{"formula": "P (film, black phosphorus, direct, multilayer or thin film, approximate)", "source": "experimental", "band gap [eV]": 0.3}
{"formula": "C (Fd-3m, diamond, indirect, 0 K)", "source": "experimental", "band gap [eV]": 5.48}
{"formula": "Ar (solid, exciton series limit, solidified gas, electron energy loss)", "source": "experimental", "band gap [eV]": 13.85}
{"formula": "K2.4Ga2.4Ge1.6S8 (tetragonal, crystalline)", "source": "experimental", "band gap [eV]": 3.5}
{"formula": "InN (P63mc, wurtzite, 300 K)", "source": "experimental", "band gap [eV]": 0.64}
{"formula": "PbTe (above about 450 K, to heavy-hole valence band)", "source": "experimental", "band gap [eV]": 0.36}
{"formula": "CdTe (77 K)", "source": "experimental", "band gap [eV]": 1.55}
{"formula": "SiO2 (amorphous, approximate, 298 K)", "source": "experimental", "band gap [eV]": 9.0}
{"formula": "CuInTe2 (I-42d, chalcopyrite, 298 K)", "source": "experimental", "band gap [eV]": 0.95}
{"formula": "KGaGe1.37Sn0.63Se6", "source": "experimental", "band gap [eV]": 2.02}
{"formula": "GaTe (monoclinic)", "source": "experimental", "band gap [eV]": 1.7}
{"formula": "ZnSe (intrinsic, 300 K)", "source": "experimental", "band gap [eV]": 2.67}
{"formula": "ZnO (P63mc, film, wurtzite)", "source": "experimental", "band gap [eV]": 3.27}
{"formula": "Cd0.8Zn0.2Te (298 K)", "source": "experimental", "band gap [eV]": 1.65}
{"formula": "ZnSc2S4 (Fd-3m, spinel)", "source": "experimental", "band gap [eV]": 2.1}
{"formula": "CuBr (cubic)", "source": "experimental", "band gap [eV]": 3.08}